Band-gap energy
- cadmium titanate: 2.8 eV
- Mn0.5Cd0.5S: 2.24 eV
- CdTl2Se4: 0.84 eV
- CsCdSmSe3: 2.47 eV